| composition | saturation magnetisation [T], experimental |
|---|---|
| Y3Fe5O12 (Ia-3d, garnet, commercial microwave garnet, 296 K) | 0.18 |
| MnBi (normal) | 0.72 |
| NdFe11TiN (298 K) | 1.4 |
| BaFe12O19 (ceramic, M-type hexaferrite, sintered at 920 C with 3 wt% Bi2O3, about 4-7% porosity, fields to 15 kOe, 298 K) | 0.32 |
| Ni0.7035Fe0.1479Cu0.1486 | 0.75 |
| Co40Fe40B20 (amorphous, film) | 1.6 |
| Fe3O4 (spinel, 298 K) | 0.6 |
| Mn0.98Fe1.86O4 (77 K) | 0.62 |
| Fe3O4 (Fd-3m, inverse spinel, saturation) | 0.6 |
| Fe (annealed industrial pure iron, above 99.8% Fe) | 2.2 |
| Mg0.5Zn0.5Fe2O4 (ceramic) | 0.26 |
| Co (P63/mmc, hcp, 0 K) | 1.8 |
| Sm2Fe17N2.56 (powder, Th2Zn17 type, 298 K) | 1.5 |
| Fe (Im-3m, bcc, low temperature) | 2.2 |
| Fe (99.8% purity, saturation flux density, 300 K) | 2.1 |
| BaBi0.45(CoTi)1.2Fe9.15O19 (ceramic, M-type hexaferrite, 95% dense, sintered at 920 C, 298 K) | 0.33 |
| Ni79.5Mo2.5Fe18.0 | 0.87 |
| Er2Tb1Al1.1Fe3.9O12 (garnet, 298 K) | 0.014 |
| MnAl (P4/mmm, L1_0) | 0.75 |
| Fe0.923Si0.077 (4% Si by weight, not oriented) | 2 |
| CoPt (tetragonal) | 1 |
| Fe4N (film, 10 nm thick film, 300 K) | 1.8 |
| Y1Gd0.9Tm1.1Ga0.75Fe4.25O12 (film, nominal composition, epitaxial garnet film) | 0.016 |
| Ni (99.0% Ni, annealed) | 0.61 |